- AlN (P63mc, wurtzite, direct, at zone centre, 298 K): band gap (lab-measured) 6.2 eV
- SiO2: band gap (lab-measured) 9.2 eV
- Fe2O3 (rhombohedral): band gap (lab-measured) 2.2 eV
- CdIn2S4 (indirect, absorption, 300 K): band gap (lab-measured) 2.28 eV
- AlP (F-43m, zincblende, indirect, excitonic gap, absorption, 300 K): band gap (lab-measured) 2.45 eV
- AlP (F-43m, zincblende, indirect, X, 300 K): band gap (lab-measured) 2.46 eV
- C (amorphous, film, diamond-like carbon, pulsed laser deposited, ArF excimer laser): band gap (lab-measured) 2.6 eV
- CdS (direct, approximate value): band gap (lab-measured) 2.5 eV
- GaInP2 (film, direct, partially CuPt-B ordered, order parameter 0.45, electro-absorption, 298 K): band gap (lab-measured) 1.82 eV
- BaTiO3 (tetragonal): band gap (lab-measured) 3.5 eV
- Se (trigonal, 300 K): band gap (lab-measured) 1.98 eV
- NiO (indirect, p-type): band gap (lab-measured) 3.47 eV
- B (indirect, 298 K): band gap (lab-measured) 1.6 eV
- ZnO (film, direct, critical point energy E0 (A), epitaxial film, spectroscopic ellipsometry): band gap (lab-measured) 3.37 eV
- AlAs (0 K value from Varshni fit to temperature dependence, 0 K): band gap (lab-measured) 2.24 eV
- CdTlSe2 (α (trigonal), thermal gap, conductivity): band gap (lab-measured) 0.4 eV
- CdS: band gap (lab-measured) 2.41 eV
- AgInS2 (orthorhombic, direct, 298 K): band gap (lab-measured) 2.08 eV
- AgGaTe2 (approximate): band gap (lab-measured) 1.2 eV
- C60 (HOMO-LUMO transport gap, not corrected for instrumental broadening, photoemission and inverse photoemission): band gap (lab-measured) 2.6 eV
- FeSi2 (Cmce, β, direct): band gap (lab-measured) 0.85 eV
- GaN (P63mc, wurtzite): band gap (lab-measured) 3.44 eV
- AlAs (indirect): band gap (lab-measured) 2.23 eV
- GeTe (amorphous): band gap (lab-measured) 0.8 eV